Reported measurements

[lab-measured] LiTaO3 (typical value, pyroelectric detector material, along c, 298 K): static permittivity = 46
[lab-measured] KH2PO4 (tetragonal, point group -42m, clamped, along c): static permittivity = 21
[lab-measured] K0.5Na0.5NbO3 (ceramic, perovskite, 0.5 mol% Ca-doped, at 10 kHz): static permittivity = 495
[lab-measured] KH2PO4 (small AC field, along a, 298 K): static permittivity = 42
[lab-measured] SrTiO3 (ceramic, microwave frequency): static permittivity = 290
[lab-measured] Al6Si2O13 (ceramic, mullite, at 1 kHz, 298 K): static permittivity = 6.4
[lab-measured] Nd0.9Sr0.1Co0.45Ti0.55O3 (ceramic, microwave frequency): static permittivity = 29
[lab-measured] Ca3NbGa3Si2O14 (langasite type, along a, 298 K): static permittivity = 18
[lab-measured] BN (F-43m, zincblende, 300 K): static permittivity = 7.1
[lab-measured] Se (α-monoclinic): static permittivity = 7.4
[lab-measured] LiNbO3 (trigonal, along c, 298 K): static permittivity = 29
[lab-measured] ZnS (polycrystal, CVD standard grade, mixed cubic and hexagonal, microwave): static permittivity = 8.3
[lab-measured] NaNO2 (unclamped, along b): static permittivity = 5.5
[lab-measured] KH2PO4 (KDP, clamped, along c): static permittivity = 21
[lab-measured] BeO (P63mc, ceramic, wurtzite, at 1 MHz): static permittivity = 6.7
[lab-measured] SiO2 (amorphous, 100 Hz to 10 GHz, 300 K): static permittivity = 3.8